Reported measurements

- Li3VF6 (β (β-Li3VF6 type)): monoclinic angle β (experimental) 96 °